By experiment, one obtains for Pb0.94La0.06Zr0.8Ti0.2O3 (PLZT 6/80/20, nominal composition, 298 K) a static permittivity of 1000.

By experiment, one obtains for BaTiO3 (tetragonal, unclamped, along a, 293 K) a static permittivity of 3700.

Measurements on H2O (P63/mmc, ice Ih, 243 K) yield a static permittivity of 99.

Measurements on BaTiO3 (along polar axis, 300 K) yield a static permittivity of 150.